Measured properties

composition, source, optical gap [eV]
"HgGa2Se4 (I-4, if absorption edge analysed as indirect, unpolarized optical absorption)", measured, 1.8
"B (amorphous, film, vacuum-deposited film, approximate value, optical absorption edge)", measured, 1.3
"La2Hf2O7 (Fd-3m, film, pyrochlore, indirect, annealed at 950 C, transmittance Tauc plot)", measured, 5.5
"AgBr (indirect exciton absorption threshold, includes emitted TO(L) phonon energy, optical absorption, 4.2 K)", measured, 2.7